Laboratory data

Experiment gives Si3N4 (amorphous, with Si, Si3N4's edge is higher) a size of the conduction band offset of 2.2 eV.
Experiment gives Cu2S (approximate, single crystal CdS, with CdS, Cu2S's edge is higher) a size of the conduction band offset of 0.35 eV.